Experimental results

In the laboratory, Ca7.97Mg9.47Fe0.56P12O48 (C2/c, powder, stanfieldite, calculated from X-ray cell) shows a density of 2.988 g/cm³. According to lab measurements, Mg2SiO4 (wadsleyite (β), 298 K) has a density of 3.474 g/cm³. According to lab measurements, Ca(OH)2 (298 K) has a density of 2.23 g/cm³. According to lab measurements, Sm2(SO4)3(H2O)8 (300.55 K) has a density of 2.97 g/cm³. According to lab measurements, Mg3(AsO4)2(H2O)8 (C2/m, hörnesite, monoclinic) has a density of 2.609 g/cm³. In the laboratory, MgCl2 (R-3m, chloromagnesite, specific gravity) shows a density of 2.325 g/cm³. According to lab measurements, CaNi5 (P6/mmm, CaCu5 type, calculated from lattice parameters) has a density of 6.61 g/cm³. In the laboratory, Mo3Si2 (tetragonal, theoretical density) shows a density of 8.08 g/cm³.